Experimental results

Experiments find that CdS (at 530 nm) has a refractive index of 2.6. Experiment gives Na2Mg3Al2Si8O22(OH)2 (C2/m, at 589 nm, glaucophane II, greatest principal value) a refractive index of 1.618. Experiment gives ScN a refractive index of 2.46. Experiment gives InAs (at 25000 nm) a refractive index of 3.264. Experiments find that AlF3 has a refractive index of 1.376. Experiments find that NH4H2PO4 (at 632.8 nm, along c) has a refractive index of 1.4792. Experiment gives Fe2O3 (R-3c, at 589.3 nm, hematite) a refractive index of 3.04. Experiment gives Ca(PO3)2 (amorphous, at 546.06 nm, melt-quenched glass) a refractive index of 1.5469. Experiments find that CaAl2Si6O16(H2O)4 (Pc, at 589 nm, yugawaralite, middle principal value) has a refractive index of 1.498. Experiment gives Si3N4 (amorphous, film, as-deposited PECVD at 300 C, slightly silicon-rich) a refractive index of 1.88. Experiments find that LiNaSiO3 (at 589 nm, least principal value) has a refractive index of 1.552. Experiments find that K3Na(UO2)(CO3)3(H2O) (at 589 nm, grimselite, in the basal plane) has a refractive index of 1.601.